[experimental] Sn (293 K): heat capacity = 25.36 J/(mol K)
[experimental] Bi (298 K): heat capacity = 25.5 J/(mol K)
[experimental] SiC (3C, 300 K): heat capacity = 27.09 J/(mol K)
[experimental] CaC2 (298 K): heat capacity = 61.42 J/(mol K)